Laboratory data

(NH4)2PbCl6 (cubic, 298 K) by measurement -> density 2.9 g/cm³
SiO2 (amorphous, vitreous, after neutron irradiation, 1e20 neutrons per cm2) by measurement -> density 2.3 g/cm³
SrSO4 (celestine) by measurement -> density 4 g/cm³
NaPO3 (sodium hexametaphosphate, Graham's salt) by measurement -> density 2.5 g/cm³
NaBePO4 (beryllonite) by measurement -> density 2.8 g/cm³
Cu6Fe2SnS8 (mawsonite) by measurement -> density 4.7 g/cm³
KFe3AlSi3O10(OH)2 (Cm, annite, 1M mica, 298 K) by measurement -> density 3.3 g/cm³
P (white, crystal or theoretical maximum density) by measurement -> density 1.8 g/cm³
BN (cubic, theoretical density) by measurement -> density 3.5 g/cm³
Mg3Al2(SiO4)3 (Ia-3d, pyrope) by measurement -> density 3.5 g/cm³
Rb2Se (Fm-3m, cubic) by measurement -> density 3.2 g/cm³
Ni (polycrystal, commercial purity, 99.4% Ni, 293 K) by measurement -> density 8.9 g/cm³